{"formula": "Dy (along a, 800 K)", "source": "experimental", "linear thermal expansion coefficient [10⁻⁶/K]": 6.7}
{"formula": "ThO2 (Fm-3m, fluorite, 293 to 1173 K)", "source": "experimental", "linear thermal expansion coefficient [10⁻⁶/K]": 9.13}
{"formula": "La2O3 (hexagonal A-form, along c, 1173 to 1573 K)", "source": "experimental", "linear thermal expansion coefficient [10⁻⁶/K]": 17.1}
{"formula": "Ce5Si3 (293 to 723 K)", "source": "experimental", "linear thermal expansion coefficient [10⁻⁶/K]": 14.8}
{"formula": "Al2O3 (polycrystal, 273 to 500 K)", "source": "experimental", "linear thermal expansion coefficient [10⁻⁶/K]": 6.55}
{"formula": "TiC (273 to 2048 K)", "source": "experimental", "linear thermal expansion coefficient [10⁻⁶/K]": 8.4}
{"formula": "Mn (α)", "source": "experimental", "linear thermal expansion coefficient [10⁻⁶/K]": 25.2}
{"formula": "SiC (mean over 0-1000, printed as K but probably C)", "source": "experimental", "linear thermal expansion coefficient [10⁻⁶/K]": 4.8}